[lab-measured] GdScO3 (amorphous, film, with Si, GdScO3's edge is higher): size of the conduction band offset = 2 eV
[lab-measured] In0.53Ga0.47As (n-N heterojunction, with InP): size of the conduction band offset = 0.23 eV
[lab-measured] Si3N4 (amorphous, film, approximate value, with SiO2, SiO2's edge is higher): size of the conduction band offset = 1.1 eV
[lab-measured] Gd2O3 (with Si, Gd2O3's edge is higher): size of the conduction band offset = 2.1 eV